Laboratory data

compound & method & electron mass [m_e] \\
\hline
GaAs (band bottom) & experiment & 0.067 \\
PbS (low temperature, longitudinal) & experiment & 0.11 \\
In2Te3 (α, 417 K) & experiment & 0.71 \\
InN (film, cyclotron mass, 4.2 K) & experiment & 0.053 \\
InP (n-type, band-edge mass extrapolated to zero field, 77 K) & experiment & 0.077 \\
CdSe (apparent polaron cyclotron mass, H perpendicular to c, photon energy 44.3 meV, above LO phonon, 150 to 300 K) & experiment & 0.107 \\
PbTe (Fm-3m, NaCl type, type of average not stated; anisotropy 12, 4 K) & experiment & 0.034 \\
InSb (n-type, cyclotron mass, B along [111]) & experiment & 0.0116 \\
Cd0.220Hg0.780Te (band-edge, 24 K) & experiment & 0.0089 \\
InAs0.145Sb0.855 (film, band edge, extrapolated to zero energy) & experiment & 0.0088 \\
InAs (F-43m, zincblende, conductivity, 300 K) & experiment & 0.027 \\
Nb2O5 (α, oxygen-deficient, n-type) & experiment & 4 \\
Te (density-of-states) & experiment & 0.08 \\
InP (direct-gap conduction band edge) & experiment & 0.073 \\
InAs (direct-gap conduction band edge) & experiment & 0.026 \\
GaN (P63mc, film, 1e+19 carriers per cm³, α, n-type, Si-doped, carrier density from Hall effect, in the basal plane) & experiment & 0.237 \\
GaSb (at Γ) & experiment & 0.045 \\
GaAs (Gamma minimum) & experiment & 0.067 \\
InSb (F-43m, zincblende) & experiment & 0.0135 \\
CdS & experiment & 0.205 \\
CdTe (polaron mass, uncorrected cyclotron mass) & experiment & 0.096 \\
TlTe (I4/mcm, tetragonal, density-of-states) & experiment & 0.03 \\
P (black phosphorus, photon energy 1.3-3.2 meV, along b) & experiment & 0.128 \\
CdTe (density-of-states, 298 K) & experiment & 0.096 \\
GaAs & experiment & 0.0663 \\
Si (X valley minimum, transverse) & experiment & 0.19 \\
ZnSe (polaron mass) & experiment & 0.147 \\
PbTe (band curvature mass, transverse, 298 K) & experiment & 0.029 \\
GaAs (bulk) & experiment & 0.067 \\
In0.5Ga0.5As & experiment & 0.041 \\
SiC (P63mc, 4H, along Gamma-M) & experiment & 0.58 \\
GaAs (conduction band minimum at k=0) & experiment & 0.068 \\